Experiment gives ScPdAl2 (Fm-3m, MnCu2Al type) a unit cell of a = 6.188 Å.

Experiments find that Ag2CdGeS4 (orthorhombic) has a unit cell of b = 6.831 Å.

Experiment gives Co2MnGe (bulk) a unit cell of a = 5.743 Å.

Experiments find that ZnIn2S4 (polytype XXIV_a) has a unit cell of c = 296.16 Å.

Experiment gives Ag3Sn (orthorhombic) a unit cell of a = 2.995 Å, b = 5.159 Å, c = 4.781 Å.

Experiment gives Fe7W6 (R-3m, D8_5 (μ)) a unit cell of a = 4.761 Å.

Experiments find that NaInSi2O6 (clinopyroxene) has a unit cell of a = 9.9 Å, b = 9.131 Å, c = 5.366 Å.

Experiment gives PbMoO4 (I41/a, scheelite, 298 K) a unit cell of a = 5.44 Å, c = 12.11 Å.

Experiment gives Mg2P2O7 (α) a unit cell of a = 6.981 Å, b = 8.295 Å, c = 9.072 Å.

Experiment gives TiC0.3 (Fm-3m, B1) a unit cell of a = 4.26 Å.

Experiments find that Mn3O4 (spinel, face-centred spinel cell) has a unit cell of a = 8.13 Å.

Experiments find that Tl0.5Pb0.5Sr2CuO5 (P4/mmm, polycrystal, 1201, superconducting sample, onset 40-60 K, 850 C, quenched, oxygen nonstoichiometric) has a unit cell of a = 3.73 Å, c = 9.032 Å.